ZnS (at 633 nm, cubic, bulk) | experimental | refractive index 2.35
Mg6Fe(OH)13CO3(H2O)4 (at 589 nm, brugnatellite, in the basal plane) | experimental | refractive index 1.54
LiAlSi4O10 (at 589 nm, petalite, natural crystal, least principal value) | experimental | refractive index 1.506
SiC (F-43m, 3C, far infrared, below TO phonon (static), 298 K) | experimental | refractive index 3.12
Na2SO4 (at 589 nm, least principal value) | experimental | refractive index 1.471
Ca5(PO4)3F (at 589 nm, fluorapatite, natural mineral, green, Canada, in the basal plane) | experimental | refractive index 1.632
KCl (at 394 nm, sylvite, 291 K) | experimental | refractive index 1.5121
CBr4 (at 589 nm, monoclinic, greatest principal value) | experimental | refractive index 1.726